CuTe2I is known to have a band gap of around 1.2 eV.

The band gap of Cs2TiI2Br4 is around 1.38 eV.